{"formula": "Cu(NH3)4SO4(H2O)", "source": "experimental", "Néel temperature [K]": 0.42}
{"formula": "CoUO4 (Imma, orthorhombic Ibmm)", "source": "experimental", "Néel temperature [K]": 11}
{"formula": "ZnMnO3", "source": "experimental", "Néel temperature [K]": 18}
{"formula": "Li0.6Cr0.6Ni0.8O2 (R-3m, α-NaFeO2 type, from susceptibility curve)", "source": "experimental", "Néel temperature [K]": 6}
{"formula": "UPt2Si2", "source": "experimental", "Néel temperature [K]": 35}
{"formula": "Nd (dhcp, ordering on hexagonal sites; cubic sites order separately at lower temperature)", "source": "experimental", "Néel temperature [K]": 19}
{"formula": "KCrO2", "source": "experimental", "Néel temperature [K]": 26}
{"formula": "CeB6 (zero field, below quadrupolar ordering at higher temperature)", "source": "experimental", "Néel temperature [K]": 2.4}